| composition | density [g/cm³], experimental |
|---|---|
| KAl3Si3O10(OH)2 (muscovite, approximate, natural mineral) | 2.8 |
| PbAgSb3S6 (andorite, specific gravity, natural mineral from Felsöbanya) | 5.3 |
| Sc(PO3)3 (I-43d, calculated from X-ray cell) | 2.5 |
| MnS2 (cubic) | 3.5 |
| K2CO3 (298 K) | 2.4 |
| Al2O3 (R-3c, sapphire, 293 K) | 4 |
| CaSO4 (anhydrite, whiskers) | 3 |
| NpF3 (given as specific gravity) | 9.1 |
| CeGa6 (P4/nbm, PuGa6 type, X-ray density) | 6.6 |
| NiAs (P63/mmc, niccolite) | 7.8 |
| Ba2Mn2Fe12O22 (Y-type hexagonal ferrite) | 5.4 |
| Eu3Fe5O12 (Ia-3d, garnet) | 6.3 |
| AlPO4 (trigonal, 298 K) | 2.6 |
| SiO2 (amorphous, fused quartz) | 2.2 |
| S (P2/c, γ (rosickyite), calculated from X-ray cell) | 2 |
| La1.875Sr0.125CuO4 (I4/mmm) | 7 |
| CsFe(SO4)2(H2O)12 | 2.1 |
| Ba (given as relative density) | 3.6 |
| Fe(OH)SO4(H2O)5 (fibroferrite) | 1.9 |
| TiC (Fm-3m, NaCl type, theoretical density) | 4.9 |
| ZrSi2 (Cmcm, C49) | 4.9 |
| ThOSe (P4/nmm, PbFCl type, directly measured density) | 9.6 |
| Zr (hcp) | 6.5 |
| Yb2O3 (cubic) | 9.2 |